composition, source, Debye temperature [K]
"Zn (from heat capacity at T near half the Debye temperature, calorimetric)", measured, 250
"NaClO3 (cubic, Hill average of room-temperature constants, elastic, 298 K)", measured, 322.3
PbSe, measured, 144
"W (from specific heat at half the Dulong-Petit value, calorimetric)", measured, 310
Zn, measured, 310
"Nb (bulk value, not surface)", measured, 281
"Ba8Ni2.8Si43.2 (Pm-3n, clathrate type-I, calorimetric)", measured, 474
"Ti0.8Mo0.2 (Im-3m, bcc (β), calorimetric)", measured, 305
C (graphite), measured, 1970
"Ni (fcc, 298 K)", measured, 345
"Zn (from anisotropic mean square displacement at 4.2-47 K, two-temperature Debye model, along c)", measured, 149
Mn, measured, 368
"TaC0.83 (Fm-3m, B1 (NaCl type), calorimetric)", measured, 434
"Fe2SiO4 (derived from measured elastic moduli at T, elastic, 400 K)", measured, 506
"Na (from T^3 range at low temperature, calorimetric)", measured, 158
"Nd (for T near half the Debye temperature, calorimetric)", measured, 150
"H2 (solid, para-hydrogen, limit T to 0 K, calorimetric)", measured, 122
"Pd (fcc, calorimetric, 298 K)", measured, 275
"Ag (from low-temperature specific heat, calorimetric)", measured, 215
"Ba8Al16Ge30 (Czochralski-grown, diffraction)", measured, 291
"B (low-temperature limit, calorimetric)", measured, 1480
"Ni (Fm-3m, fcc, elastic)", measured, 446
"Sn (I41/amd, β (white tin), tetragonal, effective Mössbauer value, approximate)", measured, 135
Cu3AsSe4 (300 K), measured, 169
"Ag (from measured elastic constants extrapolated from 4.2 K to 0 K, elastic, 0 K)", measured, 226
W (Debye model fit to recoilless fraction versus temperature), measured, 336.5
"(ZrO2)0.835(Y2O3)0.165 (Fm-3m, fluorite, Hill average from single-crystal constants, elastic, 298 K)", measured, 569.8
GdMnO3 (300 K), measured, 474
"Bi2Te3 (from liquid-helium-range heat capacity, calorimetric)", measured, 155
"K (from room-temperature elastic constants, elastic, 298 K)", measured, 92
"RbI (Fm-3m, NaCl type, diffraction, 298 K)", measured, 99
"Yb0.1Co4Sb12 (filled skutterudite, nominal filling, 7.6% void occupancy found, diffraction)", measured, 274